Values from experiment

| formula | diffusion coefficient [cm²/s], measured |
|---|---|
| Si (some tabulated values extrapolated from lower temperatures, for Al, 1473 K) | 1.5e-11 |
| Au0.42Cu0.58 (partial (intrinsic) coefficient in chemical gradient, for Au, 1043 K) | 4.41e-10 |
| Fe (for C, 1473 K) | 1.35e-06 |
| AgBr (0.6-1 mol% Cd, for Cd, 572 K) | 1e-07 |
| BaSiO3 (amorphous, 140Ba tracer, glass, for Ba, 928 K) | 2e-12 |
| AlSb (isoconcentration, Cd level 1.6e19 cm-3, for Cd, 1173 K) | 8e-10 |
| InSb (approximate, for Pb, 773 K) | 2.7e-15 |
| MoSi2 (film, volume diffusion, for B, 1223 K) | 1e-14 |